{"formula": "FeSO4(H2O)7 (melanterite)", "source": "measured", "density [g/cm³]": 1.89}